Measured properties

composition & method & heat capacity [J/(mol K)] \\
\hline
CuSO4(H2O)3 (282 K) & experiment & 203.8 \\
Fe2O3 (hematite, mean over the range, 288 to 372 K) & experiment & 109.9 \\
K (298 K) & experiment & 29.16 \\
CoCl2 (298 K) & experiment & 78 \\
Pd (annealed, 296 K) & experiment & 26 \\
FeS2 (Pa-3, pyrite, 298 K) & experiment & 62.17 \\
Mg (mean over temperature range, 293 to 324 K) & experiment & 24.9 \\
MgTiO3 (298 K) & experiment & 91.9 \\
Cu (polycrystal, oxygen-free high-conductivity, annealed) & experiment & 24.1 \\
Ta (bcc, 293 K) & experiment & 25.2 \\
Si3N4 (300 K) & experiment & 99.4 \\
LiF (fcc, 298 K) & experiment & 41.6 \\